{"formula": "Ho (heat of vaporization at 0 K, 0 K)", "source": "measured", "cohesive energy [kcal/mol]": 72.3}
{"formula": "Ce (heat of vaporization at 0 K)", "source": "measured", "cohesive energy [kcal/mol]": 101.1}